{"formula": "SnSe (film, orthorhombic, direct, p-type, Sn-deficient film (Sn0.91Se by EDX), optical absorption)", "source": "measured", "optical gap [eV]": 1.21}
{"formula": "BiSeBr (light polarised E parallel to c)", "source": "measured", "optical gap [eV]": 1.5}
{"formula": "AgGaGe5Se12 (200 K)", "source": "measured", "optical gap [eV]": 2.32}
{"formula": "LiNbO3 (amorphous, film, direct transitions, as-grown, RF sputtered in pure Ar, highest Li/Nb ratio)", "source": "measured", "optical gap [eV]": 4.2}
{"formula": "TlCl (threshold of indirect exciton absorption tail, optical absorption, 2 K)", "source": "measured", "optical gap [eV]": 3.23}
{"formula": "Cu2Mg0.6Zn0.4SnS4 (film, direct, polycrystalline film, UV-vis absorption, 298 K)", "source": "measured", "optical gap [eV]": 1.29}
{"formula": "WO3 (undoped photocatalyst)", "source": "measured", "optical gap [eV]": 2.83}
{"formula": "Cu2ZnSn(S0.31Se0.69)4 (polycrystal, optical absorption)", "source": "measured", "optical gap [eV]": 1.08}
{"formula": "ZnTe (film, SILAR-grown, nanocrystalline, 75 nm thick, slightly Zn-rich)", "source": "measured", "optical gap [eV]": 2.75}
{"formula": "In2O3 (indirect forbidden transition; vapor-grown crystal, probably oxygen deficient, optical absorption)", "source": "measured", "optical gap [eV]": 2.62}
{"formula": "CdS (film, mixed cubic-hexagonal polytype, chemical bath deposition, heated with NaCl coating, optical transmission/reflectance)", "source": "measured", "optical gap [eV]": 2.37}
{"formula": "TaON (approximate, from absorption edge)", "source": "measured", "optical gap [eV]": 2.4}
{"formula": "InP (0 K)", "source": "measured", "optical gap [eV]": 1.41}
{"formula": "Zn0.81Ga0.19O0.81N0.19 (powder, solid solution)", "source": "measured", "optical gap [eV]": 2.4}
{"formula": "ZnO (film, chemical bath deposited, annealed at 600 °C, UV-Vis spectroscopy)", "source": "measured", "optical gap [eV]": 3.21}
{"formula": "TiO2 (film, unimplanted anodic passive film on Ti, photocurrent spectroscopy)", "source": "measured", "optical gap [eV]": 3.15}
{"formula": "BaTiO3 (amorphous, film, direct-gap Tauc fit, sputtered in pure argon without hydrogen, Tauc plot, 298 K)", "source": "measured", "optical gap [eV]": 3.76}
{"formula": "ZrS3 (ZrSe3 type, indirect exciton gap, E parallel to b, optical absorption, along b)", "source": "measured", "optical gap [eV]": 2.06}
{"formula": "Sr2CuO2Cl2 (onset of charge-transfer absorption edge, optical transmission, in the basal plane, 10 K)", "source": "measured", "optical gap [eV]": 1.65}
{"formula": "CdO (film, 5.4e+20 carriers per cm³, In-doped, Burstein-Moss shifted, pulsed laser deposited at 300 °C)", "source": "measured", "optical gap [eV]": 2.91}
{"formula": "CdGa2S4 (I-4, film, defect chalcopyrite, direct, optical absorption)", "source": "measured", "optical gap [eV]": 3.5}
{"formula": "SnS (orthorhombic)", "source": "measured", "optical gap [eV]": 1.08}
{"formula": "Pb0.89Sn0.11Te0.89Se0.11 (n-type, Sb-doped, about 4E19 cm-3 electrons, infrared absorption, 298 K)", "source": "measured", "optical gap [eV]": 0.21}
{"formula": "TiO2 (I41/amd, powder, anatase, Fermi-Dirac fit of absorption edge, diffuse reflectance spectroscopy, 298 K)", "source": "measured", "optical gap [eV]": 3.32}
{"formula": "TiO2 (film, indirect Tauc plot, chemical bath film annealed at 500 C, Tauc plot)", "source": "measured", "optical gap [eV]": 3.22}
{"formula": "BiSBr (E parallel to c, along c)", "source": "measured", "optical gap [eV]": 1.95}
{"formula": "TiO2 (film, mixed anatase/rutile, as-deposited by HiPIMS on glass, mixed-phase coating)", "source": "measured", "optical gap [eV]": 3.21}
{"formula": "ZnO (film, direct, F-doped, sample ZnO:F(0.2), Burstein-Moss shifted, transmittance)", "source": "measured", "optical gap [eV]": 3.3}
{"formula": "Zn0.78Mg0.22O (film, 149 nm thick film, Tauc plot)", "source": "measured", "optical gap [eV]": 3.6}
{"formula": "Si", "source": "measured", "optical gap [eV]": 1.17}
{"formula": "InN (P63mc, film, 1.2e+18 carriers per cm³, wurtzite, n-type, absorption edge at Fermi wave vector, includes Burstein-Moss shift, spectroscopic ellipsometry, in the basal plane)", "source": "measured", "optical gap [eV]": 0.68}
{"formula": "ZnO (P63mc, film, wurtzite, doped with 4 wt.% In, direct, absorbance Tauc plot)", "source": "measured", "optical gap [eV]": 3.07}